| compound | superconducting temperature [K], experimental |
|---|---|
| La1.82Sr0.18CuO4 | 30 |
| Bi2Sr2CaCu2O8 (Bi-2212, underdoped, hole doping 0.11) | 83 |
| Pd2.2S (tempered) | 1.6 |
| BaBi0.25Pb0.75O3 (maximum over the composition range) | 13 |